Reported measurements

Fe2SiO4 (fayalite, congruent) | experimental | melting point 1205 °C
NbC0.99 | experimental | melting point 3600 °C
Ni0.555Al0.445 (Pm-3m, B2) | experimental | melting point 1615 °C
Pt2Ta (congruent) | experimental | melting point 2245 °C
FeCr2O4 | experimental | melting point 2200 °C
SrSm2S4 (cubic) | experimental | melting point 1880 °C
CoF2 | experimental | melting point 1201 °C
Ti (high purity) | experimental | melting point 1670 °C
Ti (bcc) | experimental | melting point 1668 °C
F2O2 (solid) | experimental | melting point -163.5 °C
Ne (solid) | experimental | melting point -248.6 °C
TlBr0.42I0.58 (Pm-3m, CsCl type) | experimental | melting point 414 °C
NiI2 (hexagonal) | experimental | melting point 797 °C
Ni3Al (Pm-3m, Cu3Au type, incongruent, peritectic temperature) | experimental | melting point 1385 °C
Ir (fcc) | experimental | melting point 2450 °C
MoB2 (hexagonal) | experimental | melting point 2300 °C